Measured properties

formula	density (lab-measured) [g/cm³]
Mg3As2 (cubic, 298 K)	3.148
Li0.5Fe2.5O4 (spinel, 293 K)	4.75
Ni (99.9% Ni)	8.9
Pb(ClO3)2(H2O) (monoclinic)	4.037
DyH3 (hexagonal)	7.12
V2O3 (R-3c, corundum, 298 K)	5.0216
KAlSi3O8 (orthoclase, natural, Or90.5Ab7.1An2.4)	2.5632
BaSn2S3 (powder, α, orthorhombic, experimental, below X-ray density)	4.828